Values from experiment

| composition | melting point [°C], measured |
|---|---|
| NpO2 (cubic) | 2797 |
| Mn (δ (bcc)) | 1246 |
| ZrO2 | 2699 |
| LiAlSi2O6 (β-spodumene) | 1423 |